Values from experiment

Na3AlF6 (cryolite) was studied experimentally, and its heat of fusion equals 115.6 kJ/mol. As measured, F2 (solid) is found to have a heat of fusion of 0.511 kJ/mol. SiO2 (cristobalite) was studied experimentally, and its heat of fusion equals 9.6 kJ/mol. As measured, Si (Fd-3m, diamond) is found to have a heat of fusion of 50.84 kJ/mol. As measured, Bi is found to have a heat of fusion of 10.48 kJ/mol. As measured, Mg is found to have a heat of fusion of 8.96 kJ/mol. Hg (solid) was studied experimentally, and its heat of fusion equals 2.1 kJ/mol. As measured, Rb is found to have a heat of fusion of 2.198 kJ/mol. BiI3 (R-3, trigonal, D0_5 type) was studied experimentally, and its heat of fusion equals 39.12 kJ/mol. As measured, Re (P63/mmc, hcp) is found to have a heat of fusion of 33.1 kJ/mol. InCl3 (monoclinic) was studied experimentally, and its heat of fusion equals 27 kJ/mol. Cu2O was studied experimentally, and its heat of fusion equals 64.23 kJ/mol.